composition	density (lab-measured) [g/cm³]
CaH2 (orthorhombic, C29 type)	1.9
MgCl2(H2O)6 (C2/m, bischofite)	1.604
MnCO3 (rhodochrosite)	3.5
LiNd3GeS7 (hexagonal, X-ray density)	4.788